Measured properties

[measured] Pt0.909Rh0.091 (annealed, composition converted from wt%, 273.15 K): Vickers hardness = 69 kgf/mm²
[measured] W (approximate): Vickers hardness = 400 kgf/mm²